| composition | magnetic order, measured |
|---|---|
| Fe3NiN (fcc) | ferromagnetic |
| EuTiO3 (G-type, unstrained and undoped) | antiferromagnetic |
| CdFe2O4 | antiferromagnetic |
| CrI3 (exfoliated 2D crystals) | ferromagnetic |
| Ho0.8Lu0.2 (polycrystal, in applied magnetic field, at lowest temperatures) | ferromagnetic |
| KMnF4 (powder, non-collinear, canted) | antiferromagnetic |
| Mn0.5V0.5Te (P63/mmc, NiAs type) | antiferromagnetic |
| Fe0.64Ni0.32Co0.04 (cubic) | ferromagnetic |
| CrI3 (bulk layered crystal) | ferromagnetic |
| GaV4S8 | ferromagnetic |
| NdPd3S4 (powder, NaPt3O4 type, propagation vector (1,0,0), zero field) | antiferromagnetic |
| NiMn (tetragonal) | antiferromagnetic |